Laboratory data

- Si (acceptor, interstitial, for Zr): defect level below the conduction band (lab-measured) 0.13 eV
- Si (electron trap, neutron-irradiated float-zone, persists to 550 C anneal, for vacancy complex): defect level below the conduction band (lab-measured) 0.32 eV
- Si (double donor, deeper of two levels, heat-treated Czochralski silicon, for oxygen thermal donor): defect level below the conduction band (lab-measured) 0.15 eV
- Y2O3 (3+ ground state, optical photoionization threshold, approximate, for Ce, 77 K): defect level below the conduction band (lab-measured) 2.5 eV
- Si (donor, for As, 20 K): defect level below the conduction band (lab-measured) 0.056 eV
- AlSb (F-43m, donor, for Se): defect level below the conduction band (lab-measured) 0.15 eV
- C (Fd-3m, film, diamond, donor, P-doped 7e16 cm-3, for P): defect level below the conduction band (lab-measured) 0.57 eV
- Si (donor, substitutional, ion-implanted, annealed 500 C, for P): defect level below the conduction band (lab-measured) 0.05 eV